Laboratory data

Experiments find that SiC (4H, donor, quasi-cubic site, for N) has a defect level below the conduction band of 0.1 eV.
Experiment gives GaP (isoelectronic electron trap, nearest-neighbour Zn on Ga and O on P, for Zn-O complex) a defect level below the conduction band of 0.3 eV.
Experiment gives Si (for CoHx complex) a defect level below the conduction band of 0.39 eV.
Experiment gives Si (acceptor, for Au) a defect level below the conduction band of 0.55 eV.
Experiment gives Si (for boron-oxygen complex) a defect level below the conduction band of 0.23 eV.
Experiment gives Si (acceptor, metastable configuration, for phosphorus substitutional-carbon interstitial complex (PsCi)) a defect level below the conduction band of 0.23 eV.
Experiment gives Ge (shallow donor, ground state, for P) a defect level below the conduction band of 0.0128 eV.
Experiments find that HfO2 (film, electron trap, charged vacancy, ultrathin film in Pt/HfO2/TiN, for O vacancy) has a defect level below the conduction band of 0.7 eV.
Experiment gives Si (charge transition disputed, for vacancy-phosphorus pair (E-center)) a defect level below the conduction band of 0.4 eV.
Experiments find that Si (acceptor, interstitial Hf, doped in the melt, for Hf) has a defect level below the conduction band of 0.1 eV.
Experiment gives Si (donor, substitutional, ionisation energy, for Sb) a defect level below the conduction band of 0.039 eV.
Experiment gives NaCl (thermal ionization energy of F' centre, from thermal lifetime, for F' centre (anion vacancy with two electrons)) a defect level below the conduction band of 1 eV.
Experiments find that Si (NPN transistor, after 20 MeV Br ion irradiation, for vacancy-oxygen pair (VO)) has a defect level below the conduction band of 0.176 eV.
Experiments find that Si (acceptor, interstitial, for Ru) has a defect level below the conduction band of 0.22 eV.
Experiments find that Si (for Ni) has a defect level below the conduction band of 0.37 eV.
Experiments find that Y2O3 (3+ ground state, optical photoionization threshold, approximate, for Tb, 298 K) has a defect level below the conduction band of 4.3 eV.
Experiment gives GaAs (donor, As site, for Se) a defect level below the conduction band of 0.0059 eV.
Experiment gives AlSb (donor, for Se) a defect level below the conduction band of 0.16 eV.
Experiments find that Si (double donor, 0/+, formed at 350-500 C, for oxygen thermal donor) has a defect level below the conduction band of 0.061 eV.
Experiment gives GaAs (donor, Ga site, approximate, for Ge) a defect level below the conduction band of 0.006 eV.
Experiments find that SiC (3C, donor, approximate, for N) has a defect level below the conduction band of 0.05 eV.
Experiment gives GaAs (donor, for O) a defect level below the conduction band of 0.17 eV.
Experiments find that Si (single acceptor, substitutional Co, n-type, for Co) has a defect level below the conduction band of 0.39 eV.
Experiment gives CdS (deep electron trap, substitutional Cu2+ capturing an electron, approximate, for Cu) a defect level below the conduction band of 0.95 eV.
Experiment gives GaAs (second acceptor, substitutional, listed for 0 K, for Ni, 0 K) a defect level below the conduction band of 0.4 eV.
Experiments find that Si (donor, implanted 3e12 P/cm2, annealed at 850 C, for P) has a defect level below the conduction band of 0.039 eV.
Experiments find that SiC (P63mc, 4H, donor, substitutional V, thermal activation energy, for V) has a defect level below the conduction band of 1.6 eV.
Experiment gives Ge (donor ionisation energy, for P) a defect level below the conduction band of 0.0128 eV.
Experiment gives CdTe (donor, V on Cd site, for V) a defect level below the conduction band of 0.76 eV.
Experiment gives Si (double donor, +/++ transition, for thermal double donor (oxygen-related)) a defect level below the conduction band of 0.15 eV.
Experiments find that SiC (P63mc, 4H, electron trap, deeper of two levels, for Ti) has a defect level below the conduction band of 0.17 eV.
Experiments find that ZnO (acceptor (0/-), Cu on Zn site, for Cu) has a defect level below the conduction band of 0.16 eV.